Experimental results

## BeAl2O4 (at 589 nm, chrysoberyl, synthetic alexandrite, least principal value)
Measured results
refractive index: 1.7

## LiIO3 (at 400 nm, along c)
Measured results
refractive index: 1.8

## SiO2 (at 1000 nm, α-quartz, along c)
Measured results
refractive index: 1.5

## BeAl2O4 (at 589 nm, chrysoberyl, middle principal value)
Measured results
refractive index: 1.7

## RbH2PO4 (at 347 nm, in the basal plane, 293 K)
Measured results
refractive index: 1.5

## Ca3SiO5 (at 589 nm, along c)
Measured results
refractive index: 1.7

## FeAl2(PO4)2(OH)2(H2O)6 (at 589 nm, vauxite, middle principal value)
Measured results
refractive index: 1.6

## ZnSe (polycrystal, approximate, over main infrared transmission range)
Measured results
refractive index: 2.4

## KAlSi3O8 (P-1, at 589 nm, microcline, middle principal value)
Measured results
refractive index: 1.5

## C (Fd-3m, at 546 nm, diamond)
Measured results
refractive index: 2.4

## SiO2 (amorphous, film, at 1300 nm)
Measured results
refractive index: 1.5

## Ba2NaNb5O15 (at 1064.2 nm, along a)
Measured results
refractive index: 2.3

## CaAl2Si7O18(H2O)6 (Cm, at 589 nm, heulandite, least principal value)
Measured results
refractive index: 1.5

## Fe2.25Mg0.75Si4O10(OH)2 (at 589 nm, minnesotaite, greatest principal value)
Measured results
refractive index: 1.6

## Mg3(PO4)2 (P21/c, at 589 nm, farringtonite, natural mineral, greatest principal value)
Measured results
refractive index: 1.6

## BaCO3 (Pnma, at 589 nm, witherite, greatest principal value)
Measured results
refractive index: 1.7

## NH4VO3 (at 589 nm, middle principal value)
Measured results
refractive index: 1.9

## InN (infrared, high-frequency limit, approximate, 300 K)
Measured results
refractive index: 2.9

## S (Fddd, at 671 nm, α, least principal value)
Measured results
refractive index: 1.9

## CsEr(SO4)2(H2O)4 (P21/c, at 435 nm, greatest principal value)
Measured results
refractive index: 1.6

## Fe2(PO4)(OH) (at 589 nm, satterlyite, natural sample, along c)
Measured results
refractive index: 1.7

## LiTaO3 (at 633 nm, along c)
Measured results
refractive index: 2.2

## BaVO(SiO3)2 (Ama2, at 589 nm, suzukiite, natural, contains about 3.2% SrO, greatest principal value)
Measured results
refractive index: 1.7

## SnO2 (P42/mnm, at 589 nm, cassiterite, mean of principal indices)
Measured results
refractive index: 2

## GaAs
Measured results
refractive index: 3.4

## Ge (film, over 1000 A thick, near-IR)
Measured results
refractive index: 4.2

## LaF3 (at 253.65 nm, hexagonal, along c)
Measured results
refractive index: 1.6

## MgSO4(H2O) (at 589 nm, kieserite, greatest principal value, 298 K)
Measured results
refractive index: 1.6

## B(OH)3 (at 589 nm, greatest principal value)
Measured results
refractive index: 1.5

## AlPO4(H2O)2 (at 589 nm, variscite, middle principal value)
Measured results
refractive index: 1.6

## KH2PO4 (at 546.1 nm)
Measured results
refractive index: 1.5

## ZnS (at 1064 nm, α (hexagonal), in the basal plane)
Measured results
refractive index: 2.3